- ZnS (F-43m, zincblende, 4 K): zone-centre TO phonon (experimental) 34.2 meV
- InP (F-43m, zincblende): zone-centre TO phonon (experimental) 37.9 meV
- CdSe (mode labelled Gamma15): zone-centre TO phonon (experimental) 20.9 meV
- C (Fd-3m, diamond, first-order Raman line, type IIa): zone-centre TO phonon (experimental) 165 meV
- GaAs0.11Sb0.89 (polycrystal, 298 K): zone-centre TO phonon (experimental) 29.7 meV
- ZnO (A1): zone-centre TO phonon (experimental) 46.7 meV
- PbSe (Fm-3m, rock-salt): zone-centre TO phonon (experimental) 5.5 meV
- HgTe (F-43m, zincblende, 300 K): zone-centre TO phonon (experimental) 14 meV
- GaAs (F-43m, zincblende): zone-centre TO phonon (experimental) 33 meV
- ZnO (hexagonal, 300 K): zone-centre TO phonon (experimental) 51 meV
- GaSb: zone-centre TO phonon (experimental) 27.6 meV
- AlN (P63mc, wurtzite): zone-centre TO phonon (experimental) 82.7 meV